Reported measurements

compound, source, diffusion prefactor D0 [cm²/s]
"InSb (with activation energy 1.6 eV, for Zn)", experimental, 5.5
"Al (fcc, for Zn)", experimental, 0.12
"Cu0.855Al0.145 (polycrystal, for Cu, 1073 to 1313 K)", experimental, 4.2
"Mo0.83Cr0.17 (for Cr, 1473 to 1623 K)", experimental, 4.3
"Pt (13.9 at.% Cu, for Cu, 1310 to 1730 K)", experimental, 0.048
"Tl (α, for Tl, along c)", experimental, 0.4
"Pu0.3Zr0.7 (εβ, intrinsic diffusion in a concentration gradient, for Pu, 973 to 1123 K)", experimental, 0.4
"Ti0.907Cr0.093 (for Cr, 1199 to 1450 K)", experimental, 0.02